Fe72Pt28 (298 K) by measurement -> elastic constant C12 109 GPa
SiO2 (quartz, adiabatic) by measurement -> elastic constant C12 7.3 GPa
Si (4 K) by measurement -> elastic constant C12 64.98 GPa
TeO2 (paratellurite, 298 K) by measurement -> elastic constant C12 51.2 GPa
FeAl2O4 (hercynite, spinel, 298 K) by measurement -> elastic constant C12 182.5 GPa
PbTe by measurement -> elastic constant C12 8.1 GPa
Mg2SiO4 (forsterite, 700 K) by measurement -> elastic constant C12 61.8 GPa
GaSb (293 K) by measurement -> elastic constant C12 40.33 GPa
GaAs (F-43m, zincblende) by measurement -> elastic constant C12 54.7 GPa
AgBr (Fm-3m, rock salt) by measurement -> elastic constant C12 32.8 GPa
KCl (220 K) by measurement -> elastic constant C12 6.12 GPa
GaAs (298 K) by measurement -> elastic constant C12 56.6 GPa